Measured properties

Zr (298 K) | measured | Poisson's ratio 0.355
KMg3AlSi3O10(OH)2 (phlogopite) | measured | Poisson's ratio 0.35
MgF2 | measured | Poisson's ratio 0.3
Mg (hcp) | measured | Poisson's ratio 0.33
ZnS (sphalerite) | measured | Poisson's ratio 0.35
Si3N4 (ceramic, engineering ceramic) | measured | Poisson's ratio 0.26
TiC (polycrystal, cubic, isotropic average from single-crystal data, 293 K) | measured | Poisson's ratio 0.199
MnAs (from measured elastic constants, load in basal plane, transverse strain along c, in the basal plane) | measured | Poisson's ratio 0.08
U (α) | measured | Poisson's ratio 0.22
YbAl3 (polycrystal, hot-pressed) | measured | Poisson's ratio 0.182
KMg3AlSi3O10(OH)2 (phlogopite) | measured | Poisson's ratio 0.22
Nd | measured | Poisson's ratio 0.279